Laboratory data

composition	size of the conduction band offset (experimental) [eV]
AlN ((0001) face, wurtzite, with GaN)	2
SiO2 (amorphous, film, zero-field barrier, with Si, SiO2's edge is higher)	3.1
Ga2O3 (ZrO2 by ALD, with ZrO2, ZrO2's edge is higher)	1.2
In0.52Al0.48As (near 0 K, type II, with InP, In0.52Al0.48As's edge is higher)	0.25
Ge (n-N heterojunction, with Si)	0.15
Al2O3 (amorphous, film, 4H-SiC, barrier height from tunnelling current, with SiC, Al2O3's edge is higher)	1.6
Ga2O3 (film, oxide grown by MBE, with GaAs, Ga2O3's edge is higher)	0.8
Al2O3 (film, plasma-enhanced ALD film, with GaN, Al2O3's edge is higher)	1.3
HfO2 (film, with Si)	2
In0.53Ga0.47As (n-N isotype heterojunction, with InP, 88 K)	0.21
GaAs (with Ge)	0.27
Ta2O5 (with Si, Ta2O5's edge is higher)	0.3